- Ca(UO2)2(PO4)2(H2O)3 (P4/mmm, meta-autunite (9 A hydrate), tetragonal P4/mmm, calculated from X-ray cell): density (lab-measured) 3.3 g/cm³
- Cu(ClO4)2(H2O)6: density (lab-measured) 2.2 g/cm³
- Mg(ClO2)2(H2O)6: density (lab-measured) 1.6 g/cm³
- Hg3O2SO4 (P3121): density (lab-measured) 8.5 g/cm³
- CdGeAs2 (amorphous, 298 K): density (lab-measured) 5.3 g/cm³
- VH: density (lab-measured) 5.4 g/cm³
- Pd (initial density of shock-compression samples): density (lab-measured) 12 g/cm³
- MnAl2O4 (cubic, theoretical (full) density): density (lab-measured) 4.1 g/cm³
- Rb2CrO4: density (lab-measured) 3.5 g/cm³
- Cs2Mn(NH2)4 (X-ray density): density (lab-measured) 3.1 g/cm³
- Te(OH)6 (P21/c, monoclinic, directly measured density): density (lab-measured) 3.1 g/cm³
- BaCl2 (given as relative density): density (lab-measured) 3.9 g/cm³
- Al(PO3)3 (tetragonal): density (lab-measured) 2.8 g/cm³
- FeAl2O4 (Fd-3m, hercynite, spinel, 298 K): density (lab-measured) 4.3 g/cm³
- Ca6Mg2(SO4)2(CO3)2Cl4(OH)4(H2O)7 (tatarskite): density (lab-measured) 2.3 g/cm³
- Na2Cr2O7(H2O)2 (P21, X-ray density): density (lab-measured) 2.3 g/cm³
- Ag2Pb3Sb6S13 (ramdohrite): density (lab-measured) 5.4 g/cm³
- K2CrOH(CrO4)2 (P21/m, X-ray density): density (lab-measured) 3.1 g/cm³
- Na2MgAlF7 (weberite, calculated from unit cell): density (lab-measured) 3 g/cm³
- S (α (orthorhombic), 298 K): density (lab-measured) 2.1 g/cm³
- TaC (ceramic, bulk density): density (lab-measured) 15 g/cm³
- Fe (373 K): density (lab-measured) 7.8 g/cm³
- P (denser of two forms listed): density (lab-measured) 2.3 g/cm³
- GeS2 (Fdd2, orthorhombic): density (lab-measured) 3 g/cm³